BiFeO3 (distorted cubic perovskite) by measurement -> Néel temperature 673 K
Ni2SiO4 (olivine) by measurement -> Néel temperature 29.15 K
Sm (double hcp, phase formed at about 40 kbar above 300 C) by measurement -> Néel temperature 27 K
GdFeO3 (perovskite, Fe sublattice ordering, slightly canted) by measurement -> Néel temperature 650 K
YBa2Cu3O6 by measurement -> Néel temperature 450 K
MnZn3 (Pm-3m, α) by measurement -> Néel temperature 155 K
DyAs by measurement -> Néel temperature 8.5 K
SrFeO3 (cubic perovskite, helical spin structure) by measurement -> Néel temperature 134 K